{"formula": "K (extrapolated to 0 K, 0 K)", "source": "experimental", "elastic constant C11 [GPa]": 4.17}